By experiment, one obtains for CaF2 (Fm-3m, 500 K) a thermal conductivity of 5.5 W/(m K).

Measurements on AlN (ceramic) yield a thermal conductivity of 59 W/(m K).

Measurements on CaF2 (crystal 1 of 2, 421 K) yield a thermal conductivity of 5.9 W/(m K).

Measurements on Ni (99.94% purity, 273 to 373 K) yield a thermal conductivity of 87 W/(m K).